Measured properties

composition	static permittivity (measured)
Ba2NaNb5O15 (mm2, eps22, clamped, along b)	227
Cd2Nb2O7 (approximate, 298 K)	310
LiNbO3 (film, <0001> textured polycrystalline film, 0.37 um, sputtered in Ar on Si, along c, 293 K)	28
Al2O3 (R-3c, ceramic, α (corundum), at 1 MHz, 99.5% alumina, 3.87 g/cm3, 298 K)	9.7
Ca4.18Co0.82Nb2TiO12 (ceramic, at microwave frequencies)	37
ZnO (in the basal plane)	7.8
HfTiO4 (film, orthorhombic, approximate effective value, annealed, XPS Hf:Ti 0.38:0.62, 298 K)	19
SiC (3C and 6H)	9.7
CdSe (hexagonal, 6mm, along c)	10.65
SiO2 (α-quartz, constant stress (free), along a)	4.507
BaS	11.3
Ba2Ti9O20 (at microwave frequency, dielectric resonator material)	34.6
TiO2 (ceramic, rutile)	85
BaTiO3 (largest component)	4300
K0.9Ba0.1Ga1.1Ge2.9O8 (C2/m, ceramic, at ~13 GHz)	6.6
ZnS (component 11, unclamped, at 10 kHz, 298 K)	8.37
TlBr (at 1 kHz to 10 MHz, 298 K)	30.3
MgAl2O4 (Fd-3m, spinel)	8.18
SiO2 (quartz, at 30 MHz, along c, 298 K)	4.27
RbTiOPO4 (along c, 298 K)	23
SiO2 (quartz (point group 32), in the basal plane)	4.58
Ba3Zr0.0645Zn0.816Ni0.1625Ta1.957O9 (ceramic, at microwave frequencies)	29
NaAlSi3O8 (low albite, 298 K)	6.95
RbHSO4 (epsilon22, at 100 kHz, along b, 298 K)	8
Ba4Nd7Bi2.3333Ti18O54 (ceramic, at microwave frequency)	94.6
CrF3(H2O)4 (powder, at 63 MHz, powder value converted to compact solid, 291 K)	6.79
AlAs (F-43m, zincblende, 300 K)	10.1
BeO (ceramic, at 1 MHz)	6.6
BaZr0.20Ti0.80O3 (film, perovskite, at 100 kHz, zero field, polycrystalline film on Pt/Ti/SiO2/Si, 293 K)	641
CaSO4 (anhydrite, field along vibration direction of least refractive index, least principal value)	5.65
Zn0.2Ni0.8TiO3 (R-3, ceramic, ilmenite, microwave, sintered at 1150 C)	22
Ca(Nd0.5Ta0.5)O3 (ceramic, perovskite, microwave frequency)	24